| compound | piezoelectric coefficient d33 [pC/N], experimental |
|---|---|
| BaTiO3 (ceramic, poled, before grain-size optimisation) | 190 |
| Na0.445Bi0.445Ba0.11TiO3 (ceramic, poled, maximum over DC poling field) | 140 |
| Pb0.97La0.03Zr0.65Ti0.35O3 (film, effective, substrate-clamped 2 um film, converse effect, unipolar strain-field slope, nominal composition, 298 K) | 129.2 |
| Pb((Mg0.3333Nb0.6667)0.71Ti0.29)O3 (ceramic, perovskite, doped with 2.5 mol% Sm) | 1510 |
| K0.46Na0.54NbO3 (ceramic, K4CuNb8O23-added (hard), poled ceramic) | 97 |
| Pb(Zn0.3067Nb0.6133Ti0.08)O3 (poled along [001], along [001], 298 K) | 2500 |
| K0.475Na0.475Ba0.05Nb0.95Ti0.05O3 (ceramic, liquid-phase sintered, highest value obtained) | 225 |
| Ba0.95Ca0.05Ti0.91Sn0.09O3 | 670 |
| Na0.5Bi0.5TiO3 (ceramic, rhombohedral perovskite, poled, sol-gel ceramic, 298 K) | 81 |
| BaTiO3 (ceramic, poled, ultrasonic frequency, 298 K) | 190 |
| Ba0.97Pb0.03TiO3 (ceramic, composition converted from mass percent) | 105 |
| ZnS (hexagonal, point group C6v) | 3.2 |
| Ba0.85Ca0.15Ti0.9Zr0.1O3 (tetragonal, with 0.06 wt% Pr2O3 added) | 460 |
| CdSe (6mm, 298 K) | 7.84 |
| K0.5Na0.5NbO3 (ceramic, conventionally sintered, not fully dense, 4.25 g/cm3) | 80 |
| PbZr0.52Ti0.48O3 (ceramic, poled commercial ceramic) | 295 |
| K0.25Na0.75NbO3 (orthorhombic, pseudocubic direction, poled multidomain crystal, along [100], 298 K) | 145 |
| Ba0.9Ca0.1Ti0.9Sn0.1O3 (coexisting orthorhombic and tetragonal, doped with 0.03 mol% La2O3) | 496 |
| K0.45Na0.55NbO3 (ceramic, poled ceramic) | 95 |
| Ba0.85Ca0.15Zr0.1Ti0.9O3 (approximate, near polymorphic phase boundary) | 600 |
| Bi0.68Pb0.22Ba0.1Fe0.68Ti0.32O3 (ceramic, perovskite, poled, rhombohedral and tetragonal phases coexist) | 100 |
| BaTiO3 (ceramic, pressed and sintered, unimodal powder) | 230 |
| Pb(Zn0.3033Nb0.6067Ti0.09)O3 (morphotropic phase boundary composition, 298 K) | 1570 |
| K0.474Na0.455Li0.052Nb0.948Sb0.052O3 (ceramic) | 265 |
| (K0.5Na0.5)0.97(Nb0.96Sb0.04)O3 (ceramic, 0.2 wt% CeO2 added, sintered at 1100 C) | 159 |
| PbMg0.2367Nb0.4733Ti0.29O3 (ceramic, Mn-doped) | 100 |
| PbMg0.1333Nb0.2667Zr0.25Ti0.35O3 (rhombohedral perovskite, along [001]) | 1530 |
| CaBi2Nb2O9 (ceramic, Aurivillius, textured 95%, TGG) | 18 |
| (K0.6Na0.4Nb0.965Sb0.035O3)0.95(BaZrO3)0.02(Bi0.5K0.5HfO3)0.03 (ceramic, perovskite, R-T coexistence, 298 K) | 570 |
| Ba0.91Ca0.09Sn0.084Ti0.916O3 (ceramic, BTS-30BCT, near phase boundary, 298 K) | 530 |
| K0.8Na0.2NbO3 ([001]C-poled) | 110 |
| Li0.0582Na0.4559K0.4559Ba0.03Nb0.97Ti0.03O3 (ceramic, perovskite) | 128 |